## Al0.52In0.48P (approximate, lattice matched to GaAs)
Experimental results
band gap: 2.3 eV

## FeAsSe (P21/c, ceramic, arsenopyrite type, thermal gap, from resistivity at 600-900 K, resistivity vs temperature)
Experimental results
band gap: 0.6 eV

## InP (bulk, 298 K)
Experimental results
band gap: 1.35 eV

## AlN (P63mc, wurtzite, direct, 300 K)
Experimental results
band gap: 6.14 eV

## SrS (Fm-3m, NaCl structure, indirect, X-Gamma, 2 K)
Experimental results
band gap: 4.32 eV

## GaAs0.08Sb0.92 (polycrystal, photoconductivity, 300 K)
Experimental results
band gap: 0.62 eV

## CdGa2S4 (I-4, direct, no indirect transitions seen, optical absorption)
Experimental results
band gap: 3.25 eV

## Cu2ZnSnSe4 (I-4, kesterite, direct)
Experimental results
band gap: 0.95 eV

## CdTe (F-43m, zincblende, direct, 4 K)
Experimental results
band gap: 1.61 eV

## Mg2Si (0 K)
Experimental results
band gap: 0.77 eV

## CuSbSe2 (approximate)
Experimental results
band gap: 1.1 eV

## CdTe (film, approximate, p-doped polycrystalline layer)
Experimental results
band gap: 1.45 eV

## Kr (solid, optical absorption, 20 K)
Experimental results
band gap: 11.7 eV

## HfSe2 (P-3m1, CdI2 type, indirect, optical absorption)
Experimental results
band gap: 1.13 eV

## CuGaSe2 (film, chalcopyrite, solar cell absorber, rounded value)
Experimental results
band gap: 1.6 eV

## RbSmGeSe4 (orthorhombic)
Experimental results
band gap: 2.2 eV